## Nd
Measured results
melting point: 1300 K

## In2Te3 (F-43m, sphalerite, high-temperature form)
Measured results
melting point: 940 K